Laboratory data

Measurements on KH2PO4 (clamped, in the basal plane) yield a static permittivity of 44.